MnHg (for Mn) | experimental | ordered moment 3.9 μB
UAs2 (tetragonal, for U) | experimental | ordered moment 1.6 μB
BiMnO3 (powder, distorted perovskite, monoclinic C2, for Mn, along [010], 20 K) | experimental | ordered moment 3.2 μB
PrBa2Cu3O6.3 (powder, saturation, for Pr) | experimental | ordered moment 1.7 μB
Ho (basal-plane spiral component of low-temperature conical structure, for Ho, in the basal plane) | experimental | ordered moment 9.5 μB
Ni0.97S (P63/mmc, B8 (NiAs type), at 0 K, for Ni) | experimental | ordered moment 1 μB
Mn3GaC (Pm-3m, cubic perovskite type, ferromagnetic state, for Mn, 170 K) | experimental | ordered moment 1.2 μB
PdFe (for Pd) | experimental | ordered moment 0.3 μB
GdCo12B6 (g site, for Co, 4 K) | experimental | ordered moment 0.41 μB
Mn3ZnN (Pm-3m, cubic, Mn II site, for Mn, 4.2 K) | experimental | ordered moment 1 μB
Ni3Mn (ordered alloy, for Ni) | experimental | ordered moment 0.3 μB
Mn3Pt (Pm-3m, Cu3Au type, collinear antiferromagnetic phase above 380 K, for Mn) | experimental | ordered moment 2.4 μB
UO2 (for U) | experimental | ordered moment 1.82 μB
LaFeAsO0.49H0.51 (powder, for Fe) | experimental | ordered moment 1.2 μB
CeAl2 (for Ce) | experimental | ordered moment 0.53 μB
Nd3Co3Ni10B2 (2e site, for Nd, 100 K) | experimental | ordered moment 1.3 μB
TmNi2B2C (squared-up incommensurate spin density wave, for Tm, 0.4 K) | experimental | ordered moment 3.78 μB
MnPt3 (Pm-3m, Cu3Au type, for Pt) | experimental | ordered moment 0.26 μB
La2CuO4 (Cmce, orthorhombic, approximate value, staggered moment, for Cu) | experimental | ordered moment 0.5 μB
Nd2Fe13SiBH2.8 (P42/mnm, 16k2 site, for Fe, 2 K) | experimental | ordered moment 2.6 μB
Cr (spin density wave amplitude not distinguished from mean, for Cr, 0 K) | experimental | ordered moment 0.59 μB
Tb0.75Y0.25Co3B2 (for Co, 4.6 K) | experimental | ordered moment 0.5 μB
K0.8Fe1.6Se2 (blocked antiferromagnetic order, for Fe) | experimental | ordered moment 3.31 μB
NaCrSe2 (powder, for Cr) | experimental | ordered moment 2.36 μB